Q: What density has been measured for V2AsC (P63/mmc, theoretical density from lattice parameters)?
A: 6.63 g/cm³.

Q: What density has been measured for Mg(OH)2 (brucite, synthetic)?
A: 2.4 g/cm³.